ZnO (donor, for H) by measurement -> defect level below the conduction band 46.1 meV
Si (double donor, neutral state (0/+), ground state, for oxygen thermal donor TDD3) by measurement -> defect level below the conduction band 64.6 meV
Si (donor, bulk silicon at same doping level, about 1e17 cm-3, for Sb) by measurement -> defect level below the conduction band 26.4 meV
GaP (isolated donor, excited bound state, not the ground state, for O) by measurement -> defect level below the conduction band 51.5 meV
Ge (donor, ground 1s(A1) state, for P) by measurement -> defect level below the conduction band 12.9 meV
SiC (P63mc, 4H, donor, hexagonal site, 1s(A1) ground state, for N) by measurement -> defect level below the conduction band 61.4 meV
Ge (donor, substitutional, for Sb) by measurement -> defect level below the conduction band 10.3 meV
Si (double donor, S+ state (one bound electron), for S) by measurement -> defect level below the conduction band 613.6 meV
SiC (6H, vanadium acceptor, k2 site, thermal activation energy, tentative assignment, for V, 150 to 320 K) by measurement -> defect level below the conduction band 780 meV
ZnSe (zincblende, donor, Se site, 1s ground state, for F) by measurement -> defect level below the conduction band 29.3 meV
SiC (P63mc, 6H, donor, shallowest reported, for N, 300 K) by measurement -> defect level below the conduction band 85 meV
SiC (R3m, 15R, donor, shallowest site, for N) by measurement -> defect level below the conduction band 49.3 meV
SiC (P63mc, 6H, donor, cubic carbon site, for N) by measurement -> defect level below the conduction band 137.6 meV
Ge (donor, approximate, for P) by measurement -> defect level below the conduction band 12 meV
Si (donor, neutral pair (0/+), for sulfur pair) by measurement -> defect level below the conduction band 187.7 meV
Si (double donor, neutral centre (0/+), isolated, ground state 1s(A1), for Se) by measurement -> defect level below the conduction band 306.7 meV
Ge (double donor, singly positively charged state, for Se, 15 K) by measurement -> defect level below the conduction band 512 meV
ZnO (shallow donor, for H) by measurement -> defect level below the conduction band 30 meV
Si (double donor, neutral state (0/+), ground state, for oxygen thermal donor TDD2) by measurement -> defect level below the conduction band 66.8 meV
Ge (neutral donor, ionization energy, for As) by measurement -> defect level below the conduction band 14.04 meV
AlSb (donor, ground state, measured transition plus calculated 2p± binding energy, for Te) by measurement -> defect level below the conduction band 71.3 meV
GaP (donor, P site, optical ionization, for S) by measurement -> defect level below the conduction band 110.5 meV
GaP (isoelectronic trap, electron binding energy, ground state, for N-N pair, NN7 (321)) by measurement -> defect level below the conduction band 5 meV
ZnO (donor, bond-centered hydrogen, for H) by measurement -> defect level below the conduction band 53 meV
SiC (P63mc, 6H, donor, hexagonal site, activation energy of carrier concentration, room-temperature carrier density 2e18 cm-3, for N) by measurement -> defect level below the conduction band 83 meV
SiC (6H, donor, h site, for N) by measurement -> defect level below the conduction band 81 meV
Si (donor, interstitial, for Li) by measurement -> defect level below the conduction band 31 meV
SiC (P63mc, 6H, donor, hexagonal site, N at this site 1.2e17 cm-3, for N) by measurement -> defect level below the conduction band 83 meV
Ga2O3 (film, β, donor, thermal activation of carrier density, homoepitaxial film on (010), for Si) by measurement -> defect level below the conduction band 17.6 meV
Si (E centre, for phosphorus-vacancy pair) by measurement -> defect level below the conduction band 456 meV
ZnO (donor, interstitial, for H) by measurement -> defect level below the conduction band 46 meV
SiC (3C, donor, for N) by measurement -> defect level below the conduction band 48 meV